composition	heat capacity (experimental) [J/(mol K)]
NiO (298 K)	44.28
Pb (293 to 373 K)	26.3
Sn (mean value from 0 C)	27.8
FeO (298 K)	49.9